Laboratory data

According to lab measurements, Ca4Al2SO10(H2O)12 (monosulphate) has a density of 1.95 g/cm³.
In the laboratory, CsCdNdTe3 (orthorhombic, X-ray density) shows a density of 5.596 g/cm³.